- SiSe2 (for Si-Se): bond length (experimental) 2.275 Å
- Tl2Ba2Ca2Cu3O10 (I4/mmm, tetragonal Tl-2223, for Cu-O, 298 K): bond length (experimental) 1.9252 Å
- Hg2.86AsF6 (for Hg-Hg): bond length (experimental) 2.64 Å
- NaI (for Na-I): bond length (experimental) 3.25 Å